Experimental results

composition	density (measured) [g/cm³]
Na2Ca4Al10Si26O72(H2O)30 (stilbite)	2.2
MgCe6Si2S14 (hexagonal, X-ray density)	4.4
FePO4(H2O)2 (phosphosiderite)	2.7
Na4P2O7 (given as specific gravity)	2.5
Ga41V8 (R-3)	6.5
FeSiO3 (orthoferrosilite)	4
KBr (Fm-3m, rock salt, X-ray density, 300 K)	2.7
IrB0.9 (hexagonal, theoretical density)	17
Ru2Si3 (tetragonal, 300 K)	7
CaSO4 (powder, specific gravity of commercial filler)	3
Sr2GeS4 (monoclinic)	3.5
Ge (Fd-3m, diamond)	5.3
EuMgF4 (Cmcm, powder, X-ray density)	5.2
Cs4GeTe6 (monoclinic, X-ray density from lattice parameters)	4.7
Mg3(BO3)2 (Pnnm, kotoite, measured specific gravity)	3.1
Ba6Ga5N (trigonal, calculated from X-ray cell)	5.2
Na2Co(SCN)4(H2O)8 (julienite, tetragonal, specific gravity of mineral)	1.6
PtSi	12
Ag3AsS3 (proustite, specific gravity)	5.5
V (293 K)	6.1
Si3N4 (whisker, typical value)	3.2
S (rhombic, 293 K)	2.1
FeO(OH) (α, goethite, 298 K)	4.3
BiTe (tsumoite, hexagonal)	8.2
ZnSb2O6 (P42/mnm, tetragonal, C4 type)	6.8
ThB4 (tetragonal)	8.4
Ni60Zr40 (amorphous)	7.8
CuDy3SnSe7 (hexagonal, calculated from lattice parameters)	7.2
Al2O3 (α, corundum, 298 K)	4
Ca5(PO4)3F (apatite, specific gravity, natural mineral of variable composition)	3.2
PbGa2S4 (orthorhombic, X-ray density)	4.9
HfSi2	8